{"formula": "CuFe2O4 (spinel, listed for 800 °C)", "source": "lab-measured", "linear thermal expansion coefficient [10⁻⁶/K]": 11}
{"formula": "BaTiO3 (393 to 453 K)", "source": "lab-measured", "linear thermal expansion coefficient [10⁻⁶/K]": 13}
{"formula": "Pu (monoclinic, 293 to 313 K)", "source": "lab-measured", "linear thermal expansion coefficient [10⁻⁶/K]": 55}
{"formula": "Al2O3 (mean value used for cooling from the upper temperature, 298 to 1573 K)", "source": "lab-measured", "linear thermal expansion coefficient [10⁻⁶/K]": 8.8}
{"formula": "PbTe (303 K)", "source": "lab-measured", "linear thermal expansion coefficient [10⁻⁶/K]": 20}
{"formula": "Dy (298 K)", "source": "lab-measured", "linear thermal expansion coefficient [10⁻⁶/K]": 9.9}
{"formula": "AlN (ceramic, 298 to 773 K)", "source": "lab-measured", "linear thermal expansion coefficient [10⁻⁶/K]": 4.4}
{"formula": "ThN (Fm-3m, rock salt)", "source": "lab-measured", "linear thermal expansion coefficient [10⁻⁶/K]": 7.4}
{"formula": "NaBr (223 K)", "source": "lab-measured", "linear thermal expansion coefficient [10⁻⁶/K]": 40}
{"formula": "Nb (polycrystal, 173 to 273 K)", "source": "lab-measured", "linear thermal expansion coefficient [10⁻⁶/K]": 6.9}
{"formula": "MgO (Fm-3m, NaCl type, mean coefficient on heating, labelled alpha-1000)", "source": "lab-measured", "linear thermal expansion coefficient [10⁻⁶/K]": 13}
{"formula": "TiO (298 to 773 K)", "source": "lab-measured", "linear thermal expansion coefficient [10⁻⁶/K]": 9.1}